Experimental results

formula & method & diffusion prefactor D0 [cm²/s] \\
\hline
Fe (Fm-3m, γ, fcc, self-diffusion, for Fe) & experiment & 0.4 \\
Ti (polycrystal, β, second of two Arrhenius terms, for Mo, 1173 to 1873 K) & experiment & 20 \\
Fe (Fm-3m, γ, fcc, interstitial, for N) & experiment & 0.91 \\
Hf0.949Zr0.051 (181Hf tracer, for Hf, 2058 to 2431 K) & experiment & 0.0048 \\
Fe0.109Co0.891 (for Co, 1073 to 1283 K) & experiment & 0.0644 \\
InAs (for Hg, 923 to 1123 K) & experiment & 1.45e-05 \\
Ni (for Si) & experiment & 10.6 \\
Si (for Li) & experiment & 0.0023 \\